{"formula": "MnFe2O4 (Fd-3m, spinel, 0 K)", "source": "experimental", "saturation moment per atom [μB]": 0.643}